{"formula": "GdN (Fm-3m, rocksalt)", "source": "measured", "unit cell": "a = 4.98 Å"}
{"formula": "HfO2 (Fm-3m, CaF2 type (C1))", "source": "measured", "unit cell": "a = 5.1 Å"}
{"formula": "PbAl3(PO4)2(OH)5(H2O) (plumbogummite)", "source": "measured", "unit cell": "c = 16.789 Å"}
{"formula": "ZnIn2S4 (R3m, triply primitive hexagonal cell)", "source": "measured", "unit cell": "a = 3.85 Å, c = 37.06 Å"}
{"formula": "Bi19S27I3 (P63, hexagonal)", "source": "measured", "unit cell": "a = 15.63 Å, c = 4.02 Å"}
{"formula": "PtSi (MnP type)", "source": "measured", "unit cell": "a = 5.93 Å, b = 3.6 Å, c = 5.6 Å"}
{"formula": "CrNbN (Z-phase (tetragonal))", "source": "measured", "unit cell": "a = 3.037 Å, c = 7.391 Å"}
{"formula": "FeSn2 (I4/mcm, CuAl2 type)", "source": "measured", "unit cell": "a = 6.533 Å, c = 5.321 Å"}
{"formula": "Rb3Fe2S4", "source": "measured", "unit cell": "a = 7.407 Å, b = 11.141 Å, c = 11.997 Å"}
{"formula": "NaAl3(SO4)2(OH)6 (natroalunite, rhombohedral)", "source": "measured", "unit cell": "a = 6.974 Å, c = 16.69 Å"}
{"formula": "La1.95Sr0.05CuO4 (I4/mmm, ceramic, K2NiF4 type, oxygen deficient, annealed in inert gas, nominal composition)", "source": "measured", "unit cell": "a = 3.79 Å, c = 13.299 Å"}
{"formula": "KPbBP2O8 (tetragonal)", "source": "measured", "unit cell": "a = 7.146 Å, c = 13.892 Å"}